Table 7. Gap of some solids
Material	$E_g$ (eV)
ZrZn2	0
CuZn	0